Values from experiment

YBa2Cu3O6.91 (Pmmm, orthorhombic, Cu(1)-O(5), O site mostly vacant, for Cu-O) by measurement -> bond length 1.909 Å
KCl (for K-Cl, 298 K) by measurement -> bond length 3.1464 Å
LiNH2 (tetragonal, longer of two inequivalent N-H bonds, for N-H) by measurement -> bond length 0.986 Å
Gd10I16C4 (within C2 unit, for C-C) by measurement -> bond length 1.43 Å